Experimental results

- GaAs (zincblende, Gamma valley): electron mass (measured) 0.067 m_e
- GaSe (P63/mmc, hexagonal, in the basal plane): electron mass (measured) 0.5 m_e
- ZnO (9.3e+16 carriers per cm³, hexagonal, along c): electron mass (measured) 0.21 m_e
- PbTe (mean value): electron mass (measured) 0.22 m_e